| formula | shear modulus [GPa], experimental |
|---|---|
| Cu0.72Zn0.28 (polycrystal, α, alpha brass, 72% Cu, random orientation) | 40.21 |
| SiO2 (amorphous, fused quartz fibre, 298 K) | 31 |